As measured, Cr (at 700 nm, 298 K) is found to have an extinction coefficient of 4.37.
Se (at 488 nm, along c) was studied experimentally, and its extinction coefficient equals 1.29.
Si (at 400 nm) was studied experimentally, and its extinction coefficient equals 0.37.
As measured, Fe2O3 (film, at 550 nm, sol-gel dip coating, wavelength approximate) is found to have an extinction coefficient of 0.14.
As measured, Sn (at 589 nm) is found to have an extinction coefficient of 4.5.
InSb (at 400 nm) was studied experimentally, and its extinction coefficient equals 2.015.
As measured, InSb (at 700 nm) is found to have an extinction coefficient of 1.2.
TaSi2 (P6222, at 590.4 nm, C40, along c) was studied experimentally, and its extinction coefficient equals 2.487.
Al (at 1549.8 nm) was studied experimentally, and its extinction coefficient equals 15.955.
InAs (at 2066 nm) was studied experimentally, and its extinction coefficient equals 0.161.
As measured, Cr (at 484 nm, 298 K) is found to have an extinction coefficient of 4.46.
As measured, Al (at 589 nm, 300 K) is found to have an extinction coefficient of 7.147.
As measured, Ca (at 633 nm) is found to have an extinction coefficient of 2.84.
Cu (at 1000 nm) was studied experimentally, and its extinction coefficient equals 6.6.
Fe2O3 (at 535 nm, α) was studied experimentally, and its extinction coefficient equals 0.84.
HfO2 (film, at 382.5 nm) was studied experimentally, and its extinction coefficient equals 0.00078.
As measured, PbSe (at 619.9 nm) is found to have an extinction coefficient of 2.9.
GaP (at 61730 nm) was studied experimentally, and its extinction coefficient equals 0.00367.
Al (at 1000 nm) was studied experimentally, and its extinction coefficient equals 10.7.
As measured, Si (at 193 nm, 298 K) is found to have an extinction coefficient of 2.8.
As measured, Au (at 600 nm) is found to have an extinction coefficient of 3.24.
As measured, InP (at 619.9 nm, 740 K) is found to have an extinction coefficient of 0.42493.
Os (polycrystal, at 2480 nm) was studied experimentally, and its extinction coefficient equals 9.97.
SiO2 (at 50000 nm, α-quartz, along c) was studied experimentally, and its extinction coefficient equals 0.00171.